formula, source, static permittivity
InSb, experimental, 16.9
"HfO2 (film, reactive e-beam evaporated on AlGaN/GaN)", experimental, 24
ZnO (hexagonal (6mm)), experimental, 8.15
"K0.44Na0.52Li0.04Nb0.84Ta0.1Sb0.06O3 (ceramic, at 1 kHz, textured)", experimental, 1570
"Ba4.5Sm8.55La0.45Ti18O54 (ceramic, at about 3 GHz, 298 K)", experimental, 82.5
"Pb0.9Sr0.1(Zn0.0667Nb0.1333Zr0.4Ti0.4)O3 (ceramic, perovskite)", experimental, 1832
"BeO (ceramic, at 1 MHz, 99.5% purity)", experimental, 6.5
"Bi0.5Pb0.5Gd0.05Fe0.45Ti0.5O3 (ceramic, tetragonal perovskite, at 100 kHz, 298 K)", experimental, 151.44
"KH2PO4 (tetragonal -42m, unclamped, along c)", experimental, 21
"BN (ceramic, hot-pressed, microwave radome material)", experimental, 4.87
"LiNbO3 (unclamped (constant stress), along c, 298 K)", experimental, 28.6
"InP (F-43m, zincblende, 300 K)", experimental, 12.56
"Ba5Nb4O15 (ceramic, at microwave frequencies)", experimental, 40
"CaTiO3 (ceramic, 298 K)", experimental, 160
"Si (at 1 MHz, 298 K)", experimental, 11.7
"Ba0.55Sr0.45TiO3 (film, 200 nm film, ECR sputtered, Pt electrodes)", experimental, 320
"CePO4 (monazite, natural mineral)", experimental, 7.98
"Nd0.5La1.5BaZnO5 (ceramic, at microwave frequency)", experimental, 19.6
GaN (along c), experimental, 10.4
"Ba0.8Sr0.2TiO3 (ceramic, at 1 MHz, sol-gel powder pellet sintered at 1200 C for 0.5 h, 298 K)", experimental, 948
SmAlO3 (at microwave frequency), experimental, 20.4
"Mg4TaNb0.975V0.025O9 (ceramic, ordered corundum-type, at microwave frequencies)", experimental, 12
SrTiO3 (ceramic), experimental, 210
"BaZr0.25Ti0.75O3 (film, perovskite, zero field, epitaxial film on (100) LaAlO3)", experimental, 413